composition, source, volume thermal expansion coefficient [10⁻⁶/K]
CoSi2 (300 K), measured, 42
Ge, measured, 19
"BaSO4 (Pnma, baryte, 195 to 294 K)", measured, 75
Cd, measured, 94
Th (three times linear coefficient), measured, 34
"MgCO3 (magnesite, 298 K)", measured, 33.8
"Cu2O (Cu2O type, 293 K)", measured, 5.7
"Mg2SiO4 (olivine, 1073 K)", measured, 44
"SiO2 (stishovite, 293 K)", measured, 16.5
Cu (273 to 373 K), measured, 50
"U (Cmcm, α, 273 to 373 K)", measured, 38.8
"Fe3Al2Si3O12 (almandine garnet, 294 to 1044 K)", measured, 15.8
Tl, measured, 86.45
"SnO2 (P42/mnm, cassiterite)", measured, 16
HgI2 (291 to 398.1 K), measured, 140
"As2O3 (from density variation, relative to 0 C, 273 to 323 K)", measured, 120